Measured properties

## HfO2 (amorphous, film, 4f7/2, C 1s at 284.8 eV, for Hf)
Experimental results
core-level binding energy: 17.5 eV

## BaTiO3 (powder, perovskite, 3d5/2, calcined in air at 700 C, for Ba, 298 K)
Experimental results
core-level binding energy: 778.8 eV

## Gd2O3 (3d3/2, relative to vacuum level, for Gd)
Experimental results
core-level binding energy: 1227.3 eV

## Xe (solid, N5 (4d5/2), frozen solid, for Xe)
Experimental results
core-level binding energy: 61.6 eV